Experimental results

Measurements on K2OsO2Cl4 (tetragonal) yield a density of 3.42 g/cm³. By experiment, one obtains for MnO2 (theoretical (fully dense) value) a density of 5.03 g/cm³. Measurements on H2 (hexagonal, 2 K) yield a density of 0.089 g/cm³. Measurements on La (P63/mmc, hcp, 298 K) yield a density of 6.174 g/cm³. Measurements on CaF2 (TLD-200 thermoluminescent dosimeter material, solid) yield a density of 3.18 g/cm³. Measurements on Ca2MgSi2O7 (P-421m, akermanite, calculated from X-ray cell) yield a density of 2.922 g/cm³. By experiment, one obtains for Ba3Co2Fe24O41 a density of 5.33 g/cm³. By experiment, one obtains for Bi2(SO4)3 (293 K) a density of 5.1 g/cm³. By experiment, one obtains for LiNbO3 a density of 4.61 g/cm³. Measurements on Cu2S (P21/c, chalcocite, specific gravity of mineral) yield a density of 5.8 g/cm³. Measurements on YBa2Cu3O7 (oxygen content 7-x) yield a density of 6.3 g/cm³. Measurements on SrCO3 (Pnma, strontianite, specific gravity of mineral) yield a density of 3.78 g/cm³.